Measured properties

compound & method & saturation magnetisation [T] \\
\hline
Fe2O3 (film, γ (maghemite), 10 nm epitaxial film on MgO (001), field in plane, 300 K) & experiment & 0.34 \\
Fe3O4 (298 K) & experiment & 0.61 \\
EuS (low temperature, T to 0 K) & experiment & 1.5 \\
EuO & experiment & 2.4 \\
Y3Fe5O12 (ceramic, garnet, commercial ceramic, slight porosity, rated value, 298 K) & experiment & 0.18 \\
Fe (polycrystal, high-purity iron, H2-treated) & experiment & 2.2 \\
Gd2Fe14B (tetragonal R2Fe14B, 293 K) & experiment & 0.84 \\
Fe0.717Al0.283 (saturation induction) & experiment & 0.8 \\
Er2TbFe3.9Al1.1O12 (film) & experiment & 0.014 \\
Y2Fe14B (298 K) & experiment & 1.4 \\
CuFe2O4 (depends on heat treatment, 298 K) & experiment & 0.17 \\
Eu2Er1Ga0.7Fe4.3O12 (Ia-3d, garnet, platelet from {211} facet sector) & experiment & 0.025 \\
Ni (4 K) & experiment & 0.66 \\
Ni2MnSn (full Heusler, approximate value) & experiment & 0.75 \\
Co2MnGe (film, effective magnetisation, includes small anisotropy contribution; 100 nm film, 298 K) & experiment & 1.1 \\
MnAl (P4/mmm, L1_0) & experiment & 0.65 \\
Mn57Ga43 (P4/mmm, film, L10, 30 nm sputtered on MgO(001), annealed at 500 C) & experiment & 0.6 \\
Ca3Fe3.4V1.5Sc0.1O12 (garnet, 293 K) & experiment & 0.06 \\
BaFe18O27 (W-type hexaferrite, 300 K) & experiment & 0.52 \\
NiFe2O4 (spinel, 300 K) & experiment & 0.34 \\
SmFeO3 (weak ferromagnetism of canted antiferromagnet) & experiment & 0.0084 \\
Fe (298 K) & experiment & 2.1 \\
Y3Fe4.95Si0.05O12 (garnet, 293 K) & experiment & 0.17 \\
SmFe11Ti (298 K) & experiment & 1.1 \\